Reported measurements

Experiments find that Pb3MgNb2O9 (ceramic, relaxor, approximate value) has a ferroelectric Curie temperature of 250 K.
Experiments find that RbH2PO4 (approximate) has a ferroelectric Curie temperature of 145 K.
Experiment gives Sr0.25Ba0.75Nb2O6 (tetragonal) a ferroelectric Curie temperature of 472 K.
Experiment gives Cr2BeO4 (Pnma, polycrystal, spin-spiral induced ferroelectricity) a ferroelectric Curie temperature of 28 K.
Experiments find that BaTiO3 (pure, ferroelectric-paraelectric transition) has a ferroelectric Curie temperature of 393 K.
Experiments find that BaTi2O5 (along b) has a ferroelectric Curie temperature of 750 K.
Experiments find that SrK2Nb4WO15 (tetragonal tungsten bronze) has a ferroelectric Curie temperature of 338 K.
Experiments find that (NH4)2BeF4 has a ferroelectric Curie temperature of 176 K.
Experiments find that RbH2AsO4 has a ferroelectric Curie temperature of 111 K.
Experiment gives KNbO3 (perovskite, cubic-tetragonal transition) a ferroelectric Curie temperature of 710 K.
Experiment gives KIO3 (polycrystal, improper ferroelectric, phase I-II transition) a ferroelectric Curie temperature of 486 K.
Experiment gives BiFeO3 (perovskite) a ferroelectric Curie temperature of 1083 K.